Experimental results

## MgAl2O4 (Fd-3m, spinel, 0% porosity, 673 K)
Measured results
thermal conductivity: 10 W/(m K)

## BeO (ceramic, 94% dense)
Measured results
thermal conductivity: 265 W/(m K)